Values from experiment

Yb3Co4Ge13 (Y3Co4Ge13 type) by measurement -> unit cell a = 8.725 Å
Th2Pd (I4/mcm, CuAl2 type) by measurement -> unit cell a = 7.33 Å, c = 5.93 Å
ReO3 (ReO3 type, simple cubic) by measurement -> unit cell a = 3.742 Å
Co2Mo6S6O2 by measurement -> unit cell a = 9.49 Å, c = 10.11 Å
Al2TiO5 (powder, orthorhombic) by measurement -> unit cell c = 9.638 Å
Al2F2SiO4 (orthorhombic) by measurement -> unit cell a = 4.65 Å, b = 8.798 Å, c = 8.397 Å
LiAl0.8Fe0.2(SiO3)2 (spodumene) by measurement -> unit cell a = 9.49 Å, b = 8.426 Å, c = 5.232 Å
TaS2 (P-3m1, 1T) by measurement -> unit cell a = 3.346 Å, c = 5.859 Å
Ce2S3 (orthorhombic) by measurement -> unit cell a = 7.513 Å, b = 4.091 Å
NaK2InAs2 (orthorhombic) by measurement -> unit cell a = 6.771 Å, b = 15.29 Å, c = 6.783 Å
Zr (bcc, high-temperature phase, above 862 C) by measurement -> unit cell a = 3.609 Å
La0.968Mn0.968O3 (R-3c, rhombohedral perovskite, 300 K) by measurement -> unit cell a = 5.532 Å, c = 13.342 Å
MgCaAl(PO4)2(OH)(H2O)4 (overite, orthorhombic) by measurement -> unit cell a = 14.75 Å
Tl3(TlCl6) (P-31c, trigonal) by measurement -> unit cell c = 25.2 Å
HfC (Fm-3m, NaCl type, 953 K) by measurement -> unit cell a = 4.638 Å
Fe2C (h.c.p., metastable) by measurement -> unit cell a = 2.755 Å, c = 4.349 Å
Tl2SiSe3 (triclinic) by measurement -> unit cell a = 6.875 Å, b = 6.866 Å, c = 8.731 Å
Nb0.785Sn0.215 (Pm-3n, beta-W type, Nb-rich, 78.5 at.% Nb) by measurement -> unit cell a = 5.283 Å
NaAlSi5O12(H2O)3 (mordenite) by measurement -> unit cell a = 18.1 Å, b = 20.5 Å, c = 7.5 Å
LaB5O9 (β) by measurement -> unit cell a = 6.442 Å, b = 11.689 Å, c = 8.171 Å
Zn0.79Mg0.21Se (4H) by measurement -> unit cell a = 4.041 Å, c = 13.214 Å
CeLiGe2 (CaLiSi2 type) by measurement -> unit cell a = 7.815 Å, b = 3.965 Å, c = 10.748 Å
TmBi (Fm-3m, NaCl type) by measurement -> unit cell a = 6.188 Å
MoCl3 (α) by measurement -> unit cell a = 6.065 Å, b = 9.76 Å, c = 7.25 Å
SrFe12O19 (P63/mmc, M-type hexagonal) by measurement -> unit cell a = 5.884 Å, c = 23.063 Å
K8Sm2(SO4)7 (powder, compound's identity marked as doubtful) by measurement -> unit cell a = 6.91 Å, b = 8.6 Å, c = 12.65 Å
K2Ca2Mg(SO4)4(H2O)2 (polyhalite, F-centred triclinic cell) by measurement -> unit cell a = 11.69 Å, b = 16.33 Å, c = 7.6 Å
PbCrO4 (orthorhombic, axes in Pbnm order) by measurement -> unit cell a = 7.13 Å, b = 8.67 Å, c = 5.59 Å
DyCo2B2 (I4/mmm, 298 K) by measurement -> unit cell a = 3.558 Å
Cs2PoCl6 (face-centered cubic) by measurement -> unit cell a = 10.59 Å
S (orthorhombic S8, 200 K) by measurement -> unit cell a = 10.44 Å, b = 12.849 Å, c = 24.482 Å
PtSc (Pm-3m, CsCl type) by measurement -> unit cell a = 3.27 Å